compound	heat capacity (lab-measured) [J/(mol K)]
AgBr (291 K)	54
Y2O3 (300 K)	108